Laboratory data

formula & method & unit cell \\
\hline
Ca2.96Mg0.03Al0.02Si0.99O5 (powder, T3 triclinic) & experiment & a = 11.639 Å, b = 14.172 Å, c = 13.643 Å \\
Fe2O3 (powder, β, cubic) & experiment & a = 9.404 Å \\
La3Ni2B2N2.9 (polycrystal, tetragonal, 80 K) & experiment & a = 3.711 Å, c = 20.511 Å \\
SmRu4Sb12 (Im-3, filled skutterudite) & experiment & a = 9.259 Å \\
MnFe(SiO3)2 (pyroxmangite) & experiment & a = 7.56 Å, b = 17.45 Å, c = 6.67 Å \\
KAl2(Si3AlO10)(OH)2 (muscovite, 973 K) & experiment & a = 5.229 Å, b = 9.076 Å, c = 20.322 Å \\
Na12Al12Si12O48(H2O)19 (P63/mmc, LOSOD zeolite) & experiment & a = 12.906 Å, c = 10.541 Å \\
InVO4 & experiment & a = 5.754 Å, b = 8.523 Å, c = 6.58 Å \\
BaTi0.96Ce0.04O3 (Pm-3m, ceramic, cubic perovskite) & experiment & a = 4.015 Å \\
HF (orthorhombic, 148 K) & experiment & a = 3.42 Å, b = 4.32 Å, c = 5.41 Å \\
MoC (γ, hexagonal) & experiment & a = 2.901 Å \\
Pb9Sb22S42 (zinkenite, hexagonal) & experiment & c = 8.625 Å \\
ClF3 (solid, 153 K) & experiment & a = 6.09 Å, b = 8.825 Å, c = 4.52 Å \\
ScH2 (Fm-3m, fluorite type) & experiment & a = 4.783 Å \\
Co2Al5 (P63/mmc, Co2Al5 type, hP28) & experiment & a = 7.672 Å, c = 7.609 Å \\
MnO2 (λ) & experiment & a = 8.029 Å \\
Nb0.6Re0.1Zr0.1Hf0.1Ti0.1 (Im-3m, powder, bcc, 298 K) & experiment & a = 3.32 Å \\
Pb3Pr6(SiO4)6 (P63/m, apatite) & experiment & a = 9.662 Å, c = 7.162 Å \\
Ho2Rh3Sn5 & experiment & a = 4.378 Å, b = 26.12 Å, c = 7.12 Å \\
K8Ga8Si38 (Pm-3n, powder, type I clathrate, 298 K) & experiment & a = 10.427 Å \\
Cu2ZnSiS4 (orthorhombic) & experiment & b = 6.398 Å \\
Sr6Bi2Na2(PO4)6F2 (P63/m, apatite) & experiment & a = 9.67 Å, c = 7.246 Å \\
Li2RbC60 (fcc) & experiment & a = 13.896 Å \\
MoO3 (molybdite, orthorhombic) & experiment & a = 3.962 Å, b = 13.858 Å, c = 3.697 Å \\
PbNpF6 (P-3c1, LaF3 type) & experiment & a = 7.212 Å, c = 7.36 Å \\
CaPbO3 (powder, GdFeO3 type) & experiment & a = 5.658 Å, b = 5.871 Å, c = 8.132 Å \\
CdGeP2 (I-42d, chalcopyrite, 298 K) & experiment & a = 5.74 Å, c = 10.776 Å \\
PbZn0.25Mn0.25Ta0.5O3 (pyrochlore type, pseudocubic) & experiment & a = 10.58 Å \\
Ca4Fe2O6(NO3)2(H2O)9.5 & experiment & a = 5.88 Å \\
MnS (fcc) & experiment & a = 5.224 Å \\
Al2(PO4)(OH)3(H2O) (senegalite, orthorhombic) & experiment & a = 9.678 Å, b = 7.597 Å, c = 7.668 Å \\
LaNi4.6Al0.4 (P6/mmm, CaCu5 type) & experiment & a = 5.018 Å \\